| composition | bond length [Å], experimental |
|---|---|
| Ba5Si4O12(OH)2 (P4/mnc, Si-O(2)', in ring, for Si-O) | 1.6 |
| Y2SiO5 (X1, monoclinic, average over Y2 site (seven-coordinated), for Y-O) | 2.4 |
| Ba2ScAlO5 (P63/mmc, alpha, for Sc-O) | 2.1 |
| K2SrCu(NO2)6 (long bond of Jahn-Teller elongated octahedron, for Cu-N) | 2.3 |
| YBa2Cu3O7 (short linear CuO2 unit in CuO3 ribbons, for Cu-O) | 1.9 |
| CuGeO3 (Pmma, four short bonds of elongated octahedron, for Cu-O) | 1.9 |
| Fe80B20 (amorphous, mean distance from partial pair distribution, for B-Fe) | 2.1 |
| CsF (for Cs-F) | 3 |
| BaSe (six-coordinate structure, for Ba-Se) | 3.3 |
| Co(NH3)6ZnCl5 (for Co-N) | 2 |
| Ba2FeMoO6 (I4/mmm, tetragonal double perovskite, apical O1, x2, for Mo-O, 290 K) | 1.9 |
| Po (R-3m, β-Po, for Po-Po) | 3.4 |
| BaCaAlF7 (mean, 8-coordinate Ca1 site, for Ca-F) | 2.4 |
| CePd3S4 (Pm-3n, powder, NaPt3O4 type, for Ce-S) | 2.9 |
| CaCu5 (P6/mmm, CaCu5 type, for Ca-Cu) | 2.9 |
| LiGaGe (P63mc, hP6-LiGaGe type, for Li-Ga) | 2.7 |